composition & method & band gap [eV] \\
\hline
Ga0.514In0.486P (film, direct, disordered alloy, PL peak energy, photoluminescence peak, 298 K) & experiment & 1.9 \\
WO3 & experiment & 3.0 \\
Cu2ZnSnSe4 (film, approximate, absorber layer in solar cells) & experiment & 1.0 \\
HfO2 (film, pulsed laser deposited, approximate) & experiment & 5.8 \\